By experiment, one obtains for InTe (I4/mcm, tetragonal) a hole mobility of 150 cm²/(V s).